Experimental results

| formula | hyperfine field [T], lab-measured |
|---|---|
| Fe65Si35 (powder, bcc, mean of distribution, mechanically alloyed 100 h, nanocrystalline, for Fe, 298 K) | 16.6 |
| Fe5Si3 (η, hexagonal, high-field Fe site, extrapolated to 0 K, for Fe, 0 K) | 23.5 |
| SrFe12O19 (powder, M-type hexagonal ferrite, 2b bipyramidal site, for Fe, 298 K) | 40.59 |
| Gd1.14Fe4B4 (no applied field, for Gd, 4.2 K) | 23.4 |
| Fe (monolayer, pseudomorphic (110) monolayer on W(110), approximate, extrapolated to 0 K, for Fe, 0 K) | 12 |
| La0.2Ca0.8FeO2.6 (octahedral site, second of two components, for Fe, 295 K) | 51.9 |
| Co (57Fe probe in Co host, for Fe, 0 K) | 31.2 |
| NdBi (for Nd) | 295 |
| LiFe2F6 (tri-rutile, Fe2+ site, for Fe, 4.2 K) | 24 |
| Fe2O3 (γ (spinel), B site, for Fe, 298 K) | 49.9 |
| Gd2Fe14B (site R1, for Gd, 4.2 K) | 14.7 |
| Fe2O3 (hematite, hematite in coal coke, NaOH-treated, for Fe, 298 K) | 51.57 |